## SrZn(SeO3)2 (monoclinic)
Experimental results
unit cell: a = 4.484 Å, b = 14.758 Å, c = 9.427 Å

## W
Experimental results
unit cell: a = 3.2 Å